Cs4Ge4Se12 (orthorhombic, calculated from X-ray cell) by measurement -> density 4.319 g/cm³